compound & method & elastic constant C11 [GPa] \\
\hline
Si0.85H0.15 (amorphous, film, a-Si:H, about 15 at% H, deposited at 525 K) & experiment & 150 \\
Kr (Fm-3m, fcc, adiabatic, low temperature) & experiment & 5.1 \\
Mg2SiO4 (forsterite (olivine), 298 K) & experiment & 328 \\
GaAs (F-43m, β-ZnS type, 298 K) & experiment & 119.04 \\